Experimental results

compound	Grüneisen parameter (experimental)
W (293 K)	1.54
Au (293 K)	3.03